NiO ((100) face, UHV cleaved) by measurement -> work function 4.4 eV
Nb (Im-3m, (111) face, bcc) by measurement -> work function 3.88 eV
Ga by measurement -> work function 3.96 eV
GaAs ((100) face, MBE-grown surface) by measurement -> work function 4.8 eV
Bi ((111) face) by measurement -> work function 4.23 eV
Au (average value) by measurement -> work function 4.89 eV
Bi by measurement -> work function 4.29 eV
Ta (polycrystal, from Richardson plot) by measurement -> work function 4.25 eV
W ((001) face) by measurement -> work function 4.56 eV
Cu by measurement -> work function 4.59 eV
Pt (polycrystal, averaged over temperature range, 1600 to 1950 K) by measurement -> work function 5.79 eV
Mn by measurement -> work function 4.15 eV
Pt (approximate) by measurement -> work function 5.36 eV
Bi by measurement -> work function 4.62 eV
C (298 K) by measurement -> work function 4.81 eV
NbSi2 (1400 K) by measurement -> work function 3.65 eV
Ni (approximate, surface-state dependent) by measurement -> work function 5.09 eV
Bi (R-3m, α-As type) by measurement -> work function 4.3 eV
Ag by measurement -> work function 4.54 eV
Ni ((110) face, fcc) by measurement -> work function 5.04 eV
Te by measurement -> work function 4.72 eV
Sn (approximate, surface state affects value) by measurement -> work function 4.39 eV
Ni ((100) face) by measurement -> work function 5.2 eV
BaO by measurement -> work function 2 eV
W by measurement -> work function 4.51 eV
W (polycrystal, wire surface without thorium monolayer) by measurement -> work function 4.5 eV
W ((111) face, bcc, mean of 11 values) by measurement -> work function 4.45 eV
C60 (film, multilayer film on various substrates) by measurement -> work function 4.8 eV
Pd (film, equilibrated film, 80-120 A thick) by measurement -> work function 5.22 eV
Cu (fcc) by measurement -> work function 4.47 eV
W ((111) face, from emission characteristics) by measurement -> work function 4.43 eV
Fe by measurement -> work function 4.8 eV